Researchers measured YFe11TiC0.9 (I4/mmm, ThMn12 type) and found that its unit cell is a = 8.58 Å, c = 4.8 Å.
When NiSeO4(H2O)6 (P41212, NiSO4.6H2O type) is measured, the unit cell is a = 6.93 Å, c = 18.42 Å.
Researchers measured CaFe0.5Ta0.5O3 (monoclinic perovskite) and found that its unit cell is a = 3.89 Å, b = 3.88 Å, c = 3.89 Å.
Researchers measured Zn0.6Cu0.4Cr0.5Gd0.08Fe1.42O4 (Fd-3m, powder, cubic spinel) and found that its unit cell is a = 8.41 Å.
Researchers measured MgAg0.4Zn1.6 (P63/mmc, C36, MgNi2 type) and found that its unit cell is a = 5.24 Å, c = 17.22 Å.
When Li3P (hexagonal) is measured, the unit cell is a = 4.27 Å, c = 7.59 Å.
Researchers measured UGa5Fe (P4/mmm, HoGa5Co type) and found that its unit cell is a = 4.26 Å, c = 6.73 Å.
When Pt0.2Ta0.8 (P42/mnm, sigma) is measured, the unit cell is a = 10.02 Å, c = 5.2 Å.